Values from experiment

Experiments find that KFeSi3O8 (at 589 nm, greatest principal value) has a refractive index of 1.609.
Experiment gives Pb2As2O7 (P-1, at 589 nm) a refractive index of 2.03.
Experiments find that Ca5(PO4)3Cl (at 589 nm, chlorapatite, synthetic, in the basal plane) has a refractive index of 1.6684.
Experiment gives SiO2 (Fd-3m, at 589 nm, high cristobalite (cubic)) a refractive index of 1.479.
Experiments find that AlAs (at 676.6 nm) has a refractive index of 3.1.
Experiments find that LiNbO3 (film, liquid phase epitaxy film on LiTaO3, wavelength not clearly stated) has a refractive index of 2.288.
Experiments find that Ca3Al2(SiO4)3 (at 589 nm, grossular, natural green gem variety, Merelani mint) has a refractive index of 1.75.
Experiment gives SiO2 (film) a refractive index of 1.44.
Experiments find that TiO2 (P42/mnm, at 633 nm, rutile) has a refractive index of 2.58.
Experiment gives CuFe2(SO4)4(H2O)6 (at 589 nm, ransomite, greatest principal value) a refractive index of 1.695.
Experiment gives SiO2 (at 589 nm, quartz, amethyst variety, greatest principal value) a refractive index of 1.553.
Experiments find that Os (at 633 nm) has a refractive index of 3.8976.
Experiments find that KCa4F(Si4O10)2(H2O)8 (at 589 nm, apophyllite, along c) has a refractive index of 1.537.
Experiment gives Mn7(AsO4)2(OH)8 (at 589 nm, allactite, least principal value) a refractive index of 1.761.
Experiments find that Al2O3 (at 1000 nm, sapphire) has a refractive index of 1.755.
Experiment gives BaS (at 590 nm, thin-film databook value) a refractive index of 2.16.